Experimental results

## Pb0.5Sr2.5Ca0.5Y0.5Cu2O6.75 (approximate, broad transition, depends on oxygen annealing)
Lab-measured results
superconducting temperature: 50 K

## SmRh4B4 (CeCo4B4 type)
Lab-measured results
superconducting temperature: 2.7 K